Measured properties

When Pb (Fm-3m, fcc, 293 K) is measured, the heat capacity is 26.9 J/(mol K).

Researchers measured LiI(H2O)3 (298 K) and found that its heat capacity is 180.7 J/(mol K).

Researchers measured Ca12Al14O33 (298 K) and found that its heat capacity is 1084.5 J/(mol K).

When Ag (fcc) is measured, the heat capacity is 25.24 J/(mol K).

When Eu (298 K) is measured, the heat capacity is 26.7 J/(mol K).

When Al2O3 (ceramic, sintered alumina, 293 K) is measured, the heat capacity is 85.5 J/(mol K).

When Be (298 K) is measured, the heat capacity is 15.32 J/(mol K).

When Se (hexagonal, 323 K) is measured, the heat capacity is 26.4 J/(mol K).

When HgO (323 K) is measured, the heat capacity is 47.2 J/(mol K).

Researchers measured Al2O3 (corundum, mean over range, 279 to 371 K) and found that its heat capacity is 84.3 J/(mol K).

Researchers measured PbI2 (solidified from melt, 287 to 371 K) and found that its heat capacity is 82.5 J/(mol K).

Researchers measured HgO (orthorhombic, 298 K) and found that its heat capacity is 44.1 J/(mol K).

When GaAs (F-43m, zincblende, 298 K) is measured, the heat capacity is 47.8 J/(mol K).

Researchers measured Ca3(PO4)2 (298 K) and found that its heat capacity is 227.8 J/(mol K).

Researchers measured Hf (P63/mmc, hcp, 298 to 373 K) and found that its heat capacity is 26.3 J/(mol K).

Researchers measured Re (P63/mmc, hcp, 298 K) and found that its heat capacity is 27.1 J/(mol K).

Researchers measured Ir (mean over range, 273 to 373 K) and found that its heat capacity is 26 J/(mol K).

When As (gray, mean over range, 273 to 373 K) is measured, the heat capacity is 25.8 J/(mol K).

Researchers measured Ni (273 to 373 K) and found that its heat capacity is 27.1 J/(mol K).

Researchers measured Hf (293 K) and found that its heat capacity is 24.66 J/(mol K).

Researchers measured CaSO4(H2O)2 (gypsum, 309 K) and found that its heat capacity is 194 J/(mol K).

When Li2BeF4 (300 K) is measured, the heat capacity is 134.7 J/(mol K).

When Ta (Im-3m, bcc, 293 K) is measured, the heat capacity is 25.41 J/(mol K).

When Al is measured, the heat capacity is 24.67 J/(mol K).

Researchers measured SnSe (α, assessed from calorimetry, 298.15 K) and found that its heat capacity is 51.9 J/(mol K).

When BeSO4 (298 K) is measured, the heat capacity is 86.69 J/(mol K).

Researchers measured MgCl2(H2O)6 and found that its heat capacity is 323.2 J/(mol K).

Researchers measured Yb2O3 (300 K) and found that its heat capacity is 109.8 J/(mol K).

Researchers measured In (273 K) and found that its heat capacity is 26.5 J/(mol K).

When KF (Fm-3m, B1, 298 K) is measured, the heat capacity is 49.04 J/(mol K).

Researchers measured SbCl3 (306 K) and found that its heat capacity is 105 J/(mol K).

When AlAs (listed as cv, 300 K) is measured, the heat capacity is 46.8 J/(mol K).